CeTi2O6 exhibits a band gap of 2.7 eV.

Nb0.1Ti0.9 is metallic, so its band gap is 0 eV.

Ferric titanate is known to have a band gap of approximately 2.2 eV.

Ti0.625Mo0.375 is a metal (Eg = 0 eV).